What is the band gap of CuRh₂Se₄? It has none, as it is a metal.

Consider RhAs₂, which has a band gap of 1.15 eV.